## ZnSnAs2 (I-42d, chalcopyrite)
Lab-measured results
hole mass: 0.35 m_e

## C (Fd-3m, diamond, averaged over warped energy surface, light holes)
Lab-measured results
hole mass: 0.261 m_e

## InSb (light holes)
Lab-measured results
hole mass: 0.02 m_e

## TlBr (polaron mass, 100 ellipsoid, at 5 K or lower, transverse, 5 K)
Lab-measured results
hole mass: 0.74 m_e

## InAs0.64Sb0.36 (polycrystal, 3.4e+16 carriers per cm³, n-type sample, heavy holes, 300 K)
Lab-measured results
hole mass: 0.46 m_e

## InSb (F-43m, zincblende, split-off, 300 K)
Lab-measured results
hole mass: 0.11 m_e

## PbSe (Fm-3m, rock salt, L valley, transverse, 4.2 K)
Lab-measured results
hole mass: 0.034 m_e

## Cu2S (α, orthorhombic)
Lab-measured results
hole mass: 1.8 m_e

## InSb (F-43m, zincblende, heavy holes, 300 K)
Lab-measured results
hole mass: 0.4 m_e

## InSb (F-43m, zincblende, 300 K)
Lab-measured results
hole mass: 0.4 m_e

## Ge (diamond, light holes)
Lab-measured results
hole mass: 0.04 m_e

## Ge (isotropic spherical-band approximation, heavy holes, 4 K)
Lab-measured results
hole mass: 0.3 m_e

## Ge (single effective mass)
Lab-measured results
hole mass: 0.3 m_e

## Si (light holes, 300 K)
Lab-measured results
hole mass: 0.15 m_e

## Si (heavy holes)
Lab-measured results
hole mass: 0.53 m_e

## PbTe (low temperature, longitudinal)
Lab-measured results
hole mass: 0.31 m_e

## InSb (F-43m, zincblende, density-of-states, 77 K)
Lab-measured results
hole mass: 0.4 m_e

## CdS (lightly doped, 300 K)
Lab-measured results
hole mass: 0.8 m_e

## Ge (split-off)
Lab-measured results
hole mass: 0.074 m_e

## CdSb
Lab-measured results
hole mass: 1.07 m_e

## Si (split-off, density-of-states)
Lab-measured results
hole mass: 0.29 m_e

## PbTe (band curvature mass, one valley, longitudinal, 298 K)
Lab-measured results
hole mass: 0.27 m_e

## Hg0.9Cd0.1Te (8.1e+18 carriers per cm³, p-type, heavy holes)
Lab-measured results
hole mass: 0.59 m_e

## CuInSe2 (I-42d, chalcopyrite, split-off, assuming isotropic parabolic bands)
Lab-measured results
hole mass: 0.085 m_e

## CdTe (F-43m, zincblende, along [111], heavy holes)
Lab-measured results
hole mass: 1.11 m_e

## InSb (parallel to [111], heavy holes, 20 K)
Lab-measured results
hole mass: 0.44 m_e

## Cu2O (Γ7+ valence band)
Lab-measured results
hole mass: 0.69 m_e

## PbTe (single-valley band curvature mass, transverse, 298 K)
Lab-measured results
hole mass: 0.02 m_e

## CuBr (F-43m, zincblende, light holes)
Lab-measured results
hole mass: 1.1 m_e

## GaN (P63mc, wurtzite, C valence band, along c)
Lab-measured results
hole mass: 0.299 m_e

## PbSe (Fm-3m, rock-salt, 300 K)
Lab-measured results
hole mass: 0.08 m_e

## CrSi2 (in the basal plane)
Lab-measured results
hole mass: 3 m_e